Reported measurements

By experiment, one obtains for Au (cast) a shear modulus of 29.1 GPa.

By experiment, one obtains for TeO2 (paratellurite, isotropic average, 298 K) a shear modulus of 19 GPa.

Measurements on Ni (293 K) yield a shear modulus of 76.98 GPa.

By experiment, one obtains for Si3N4 a shear modulus of 123 GPa.

By experiment, one obtains for MgSiO3 (orthorhombic perovskite) a shear modulus of 184 GPa.

By experiment, one obtains for Mg60Cu25Gd15 (amorphous) a shear modulus of 19.9 GPa.

By experiment, one obtains for RbI (Fm-3m, polycrystal, NaCl structure, Voigt-Reuss-Hill average of single-crystal constants, 298 K) a shear modulus of 5.03 GPa.

Measurements on CaO (isotropic average, 300 K) yield a shear modulus of 80.59 GPa.

By experiment, one obtains for Rh (Fm-3m, fcc) a shear modulus of 153 GPa.

Measurements on Rb (bcc) yield a shear modulus of 1 GPa.

By experiment, one obtains for YS (Fm-3m, NaCl type, along [100]) a shear modulus of 27.7 GPa.

Measurements on Al2O3 (R-3c, α, isotropic average) yield a shear modulus of 163 GPa.

Measurements on UO2 (ceramic, 298 K) yield a shear modulus of 87 GPa.

Measurements on Sb yield a shear modulus of 19 GPa.

By experiment, one obtains for Tl (α (hexagonal)) a shear modulus of 2.8 GPa.

By experiment, one obtains for NiFe2O4 (Fd-3m, trevorite) a shear modulus of 71.3 GPa.

By experiment, one obtains for Ag (polycrystal, cast block, average over directions) a shear modulus of 29 GPa.

By experiment, one obtains for Cu (along [100]) a shear modulus of 75.4 GPa.

By experiment, one obtains for Ca3Al2(SiO4)1.74(H4O4)1.28 (hibschite, garnet, 298 K) a shear modulus of 64.3 GPa.

Measurements on Rb (bcc) yield a shear modulus of 0.91 GPa.

By experiment, one obtains for Mg (representative value) a shear modulus of 16.5 GPa.

Measurements on ZrC0.94 (Fm-3m, rock-salt, from measured single-crystal constants, sqrt(c44(c11-c12)/2), 300 K) yield a shear modulus of 173 GPa.

By experiment, one obtains for LiI (Fm-3m, rock salt, Hill average of single-crystal constants, 295 K) a shear modulus of 10.89 GPa.

By experiment, one obtains for Fe (polycrystal) a shear modulus of 82.3 GPa.

By experiment, one obtains for NaClO3 (cubic, Hill average of single-crystal constants, 298 K) a shear modulus of 13.8 GPa.

Measurements on MgAl2O4 (isotropic average from single-crystal elastic constants, 298 K) yield a shear modulus of 117 GPa.

By experiment, one obtains for ZnO (P63mc, ceramic, wurtzite) a shear modulus of 44 GPa.

By experiment, one obtains for Mg2SiO4 (Fd-3m, ringwoodite, 298 K) a shear modulus of 120 GPa.

Measurements on YS (Fm-3m, NaCl type, along [110]) yield a shear modulus of 44.32 GPa.

By experiment, one obtains for BeO (ceramic, 99.5% beryllia, specific gravity 2.90) a shear modulus of 138 GPa.

Measurements on SiO2 (alpha-quartz, isotropic average from single crystal, 298 K) yield a shear modulus of 44.4 GPa.

Measurements on W (annealed, 298 K) yield a shear modulus of 160 GPa.